compound	formation enthalpy (measured) [kJ/mol]
NaOCN (298.15 K)	-400
MgO (Fm-3m, NaCl type, 298 K)	-601.7
Li3N	-164
InCl3 (298 K)	-537